| formula | diffusion prefactor D0 [cm²/s], lab-measured |
|---|---|
| AgCl (for Cl, 623 to 723 K) | 1250 |
| Cr0.0786Zr0.9214 (polycrystal, for Zr, 1227 to 1516 K) | 0.0159 |
| SiO2 (amorphous, film, excess Si implanted in thermal oxide, for Si, 1323 to 1423 K) | 1.378 |
| Fe0.5Co0.5 (bcc, disordered, for Fe, 1068 to 1218 K) | 0.25 |
| Si0.3Ge0.7 (for Si, 963 to 1288 K) | 366 |
| Ti (polycrystal, β, second (low-Q) term of two-exponential fit, for Cu, 1233 to 1733 K) | 0.0021 |
| Pr (polycrystal, α, for Ag, 886 to 1040 K) | 0.14 |
| Zr (polycrystal, β, 96.6% purity, for C, 1373 to 1873 K) | 0.0357 |
| Si (for Bi) | 2200 |
| UO2 (O/U about 2.000, for O, 1053 to 1523 K) | 0.26 |
| AlSb (for Sb) | 0.29 |
| Ti0.85Nb0.15 (for Fe, 1123 to 1523 K) | 0.0079 |
| SiO2 (amorphous, interstitial molecular oxygen, for O2) | 0.00027 |
| Ti0.95Fe0.05 (Im-3m, bcc, 5.8 wt% Fe, for Fe, 1119 to 1537 K) | 0.092 |
| Cu0.983Sn0.017 (polycrystal, for Cu, 1005 to 1145 K) | 0.03 |
| PbS (Ag-doped, p-type, for Ni, 473 to 773 K) | 17.8 |
| Zn (P63/mmc, hcp, for Zn) | 0.15 |
| Nb (bcc, above 0 C, small H concentration, for H) | 0.0005 |
| Fe (Im-3m, polycrystal, δ, for P, 1643 to 1733 K) | 2.9 |
| SiC (P63mc, 6H, for B, 1873 to 2823 K) | 3.2 |
| Si (for Sb, along [111], 1368 to 1653 K) | 5.6 |
| Ni (dilute, for Cu) | 0.61 |
| Co94Fe6 (Curie temperature to 1573 K, for Fe) | 0.15 |
| Ti0.99Mo0.01 (β, for Mo, 1211 to 1521 K) | 1e-05 |